Laboratory data

| compound | band gap [eV], lab-measured |
|---|---|
| CdTe (F-43m, zincblende, direct, 300 K) | 1.52 |